Values from experiment

BaB2O4 (at 1064 nm, d15) by measurement -> second-harmonic coefficient 0.03 pm/V
Te (at 10600 nm, d11, measured relative to GaAs d36) by measurement -> second-harmonic coefficient 598 pm/V